Measured properties

## Mg2SiO4 (Pnma, forsterite, mean over Mg(2) octahedron, for Mg-O, 1323 K)
Lab-measured results
bond length: 2.165 Å

## K2BaCo(NO2)6 (Fm-3, for N-O)
Lab-measured results
bond length: 1.25 Å

## BaBiO3 (C2/m, type 1 polymorph, monoclinic, average over six O around Bi2 site, for Bi-O, 298 K)
Lab-measured results
bond length: 2.136 Å

## NiS (R3m, millerite, natural crystal, about 1.9% Fe and 0.4% Co on Ni site, for Ni-S)
Lab-measured results
bond length: 2.26 Å

## CaF2 (for Ca-F)
Lab-measured results
bond length: 2.365 Å

## KMg3AlSi3O10(OH)2 (phlogopite, mean of octahedron, for Mg-O)
Lab-measured results
bond length: 2.06 Å

## SrO (for Sr-O)
Lab-measured results
bond length: 2.57 Å

## (NbSe4)10I3 (P4/mcc, tetragonal, iodine on 1/2 1/2 z axis, eight Se neighbours, for I-Se)
Lab-measured results
bond length: 3.469 Å

## PaOBr3 (C2, to Br(2), non-bridging, shortest Pa-Br, for Pa-Br)
Lab-measured results
bond length: 2.56 Å

## Lu2SiO5 (C2/c, monoclinic C2/c, mean over 7-coordinate Lu(I) site, for Lu-O)
Lab-measured results
bond length: 2.277 Å

## Si3N4 (P63, β, Si-N1, shorter, for Si-N)
Lab-measured results
bond length: 1.73 Å

## V3O5 (P2/c, low-temperature monoclinic, V(11)-O(12), for V-O, 298 K)
Lab-measured results
bond length: 1.924 Å

## LaOCl (P4/nmm, PbFCl type, to the single fifth Cl, for La-Cl)
Lab-measured results
bond length: 3.14 Å

## Rb2S (for Rb-S)
Lab-measured results
bond length: 3.312 Å

## Fe2O3 (maghemite, tetrahedral Fe site, for Fe-O)
Lab-measured results
bond length: 1.887 Å

## Re (hcp, average of the two near-neighbour distances, for Re-Re, 298 K)
Lab-measured results
bond length: 2.74 Å

## Co (Fm-3m, polycrystal, fcc, foil, fitted with fcc model, for Co-Co)
Lab-measured results
bond length: 2.499 Å

## RbO3 (one of two inequivalent O-O bonds, for O-O)
Lab-measured results
bond length: 1.341 Å

## BaCdO2 (shortest Cd-O, two of five, for Cd-O)
Lab-measured results
bond length: 2.23 Å

## Ar (Fm-3m, A1 (fcc), measured below 0 C, for Ar-Ar)
Lab-measured results
bond length: 3.756 Å

## BrF2SbF6 (within BrF2 cation, for Br-F)
Lab-measured results
bond length: 1.69 Å

## KMnF4 (long equatorial bond, second Mn site, for Mn-F, 19.1 K)
Lab-measured results
bond length: 2.134 Å

## In (face-centered tetragonal, for In-In, 293 K)
Lab-measured results
bond length: 3.25 Å

## Mg3Si4O10(OH)2 (P-1, talc, mean of six, M1 site, for Mg-O)
Lab-measured results
bond length: 2.071 Å